Experimental results

## KI (fcc, 300 K)
Experimental results
volume thermal expansion coefficient: 117 10⁻⁶/K